| compound | heat capacity [cal/(mol K)], experimental |
|---|---|
| MgSO4(H2O)7 (282 K) | 88.97 |
| PbB4O7 (constant value given for the temperature range, 289 to 371 K) | 41.4 |